Reported measurements

compound	unit cell (experimental)
ZrC0.97	a = 4.698 Å
HgNH2Br (powder)	a = 5.439 Å, b = 4.487 Å, c = 6.761 Å
Cu(NH3)2Cl2 (powder, α)	a = 7.78 Å, b = 10.65 Å, c = 5.82 Å
Sn10Sb2FeSe19 (triclinic pseudo-tetragonal layer subcell of misfit structure)	a = 5.969 Å, b = 6.004 Å, c = 12.238 Å
KCa2NaNb4O13	a = 3.861 Å, b = 3.878 Å, c = 37.23 Å
Li6PS5Cl (F-43m, cubic)	a = 9.84 Å
V3Rh5 (ε, orthorhombic)	c = 4.32 Å
Np (γ, A2 structure uncertain; high-temperature form)	a = 3.52 Å
Ba6.2Si46 (Pm-3n, type-I clathrate, 298 K)	a = 10.262 Å
(SnS)1.17NbS2 (orthorhombic misfit layer, NbS2 sublattice of misfit compound)	a = 3.321 Å, b = 5.752 Å, c = 11.763 Å
CuCl2 (tolbachite)	a = 6.89 Å, b = 3.31 Å, c = 6.82 Å
Cs2AlP3O10 (monoclinic)	a = 9.42 Å, b = 9.016 Å, c = 12.258 Å